Laboratory data

SeCl4 (monoclinic, 298 K) was studied experimentally, and its standard entropy equals 195 J/(mol K).
GaS (hexagonal, 298 K) was studied experimentally, and its standard entropy equals 58 J/(mol K).